Y₃Os₄Ge₁₃ is a metallic conductor, and has no band gap.

YMo₆S₈ is a metallic conductor, and has no band gap.